compound & method & density [g/cm³] \\
\hline
TaSi2 (hexagonal) & experiment & 9.07 \\